Laboratory data

[experimental] Cs (low temperature): Debye temperature = 40 K
[experimental] Co (hexagonal, mean value): Debye temperature = 385 K
[experimental] EuSO4 (Pnma, BaSO4 type, from Mössbauer spectrum): Debye temperature = 129 K
[experimental] Eu: Debye temperature = 127 K